Values from experiment

| compound | bulk modulus [GPa], experimental |
|---|---|
| SiO2 (amorphous, glass, isothermal) | 36.5 |
| SrTiO3 (polycrystal, cubic, isotropic average from single-crystal data, 293 K) | 183 |
| CuGaS2 (I-42d, chalcopyrite) | 94 |
| Au (cubic, adiabatic, 298 K) | 171.7 |
| K (isothermal, 160 K) | 3.42 |
| YBa2Cu3O6.0 (powder) | 125 |
| Cu (0 K) | 142 |
| Al (298 K) | 76.5 |